Measured properties

Researchers measured PbS (galena) and found that its melting point is 1387 K.
When NaBi (P4/mmm, incongruent, peritectic decomposition) is measured, the melting point is 719 K.
When Eu is measured, the melting point is 1091 K.
When Y (SOL-B) is measured, the melting point is 1799 K.